Experimental results

Measurements on Al (A5L conductor grade, 273.15 K) yield a resistivity of 2.6 μΩ cm.
By experiment, one obtains for Cd (P63/mmc, hcp, in the basal plane, 293 K) a resistivity of 6.87 μΩ cm.
By experiment, one obtains for TaN (hexagonal, 1473 K) a resistivity of 103 μΩ cm.
By experiment, one obtains for Au (fine gold, 293 K) a resistivity of 2.2 μΩ cm.
By experiment, one obtains for Th (295 K) a resistivity of 15 μΩ cm.
By experiment, one obtains for YBa2Cu3O7 (along b, 275 K) a resistivity of 68 μΩ cm.
Measurements on Ti (film) yield a resistivity of 60 μΩ cm.
Measurements on Ba (Im-3m, bcc, ultrahigh purity, 273 K) yield a resistivity of 29.4 μΩ cm.